composition, source, hole mobility [m²/(V s)]
"ZnTe (p-type, 300 K)", experimental, 0.01
"Si (pure, lattice-limited, 300 K)", experimental, 0.05
"Ge (diamond cubic, 298 K)", experimental, 0.19
"AlSb (zincblende, 298 K)", experimental, 0.04
"C (Fd-3m, diamond, highest reported value, Hall, 300 K)", experimental, 0.14
PbS (77 K), experimental, 1.5
"Bi (from galvanomagnetic data, along c, 80 K)", experimental, 3.3
"InP (F-43m, zincblende, highest reported value, Hall, 300 K)", experimental, 0.015
"InP (F-43m, zincblende, highest value, Hall, 300 K)", experimental, 0.015